Values from experiment

## MoSi2 (polycrystal, for As, 823 to 973 K)
Lab-measured results
activation energy of diffusion: 1.4 eV

## Si (n-type, for P)
Lab-measured results
activation energy of diffusion: 3.1 eV

## Fe (γ, for C)
Lab-measured results
activation energy of diffusion: 1.4 eV

## NiO (lattice diffusion, for Ni)
Lab-measured results
activation energy of diffusion: 2.56 eV

## NaBr (Fm-3m, NaCl structure, for Na, 698 to 973 K)
Lab-measured results
activation energy of diffusion: 1.53 eV

## InSb (for Ni)
Lab-measured results
activation energy of diffusion: 0.25 eV

## NaF (for F, 873 to 1063 K)
Lab-measured results
activation energy of diffusion: 2.2 eV

## PdCu (disordered fcc, low hydrogen concentration, quenched fcc phase, for H)
Lab-measured results
activation energy of diffusion: 0.32 eV

## Fe (Fm-3m, γ, for C)
Lab-measured results
activation energy of diffusion: 1.4657 eV

## Mo (for H, 522 to 622 K)
Lab-measured results
activation energy of diffusion: 0.3643 eV

## Ge (effective diffusivity, for Au)
Lab-measured results
activation energy of diffusion: 1.52 eV

## NaCl (saturation value, fully associated complexes; simultaneous with Pb, for Cd, 620 to 842 K)
Lab-measured results
activation energy of diffusion: 0.857 eV